Measured properties

| compound | activation energy of ionic conduction [kcal/mol], measured |
|---|---|
| Cu2CdI4 (for Cu, 581 K) | 9.2 |
| Zr(NaPO4)2 (polycrystal, α, phase F, anhydrous, pressed disc, interlayer spacing 8.38 A, for Na) | 16 |
| Zr(HPO4)2 (polycrystal, anhydrous pressed compact, internal transport, above phase transition near 200 C, for H) | 8.6 |
| CsTa2O5F (ceramic, pyrochlore-related, for Cs, 573 to 973 K) | 16 |